Laboratory data

Ba8Al15Si31 (polycrystal, clathrate) | experimental | Young's modulus 105 GPa
KNbTeO6 (ceramic, 298 K) | experimental | Young's modulus 196 GPa
Sr | experimental | Young's modulus 14 GPa
Rh (fcc) | experimental | Young's modulus 414 GPa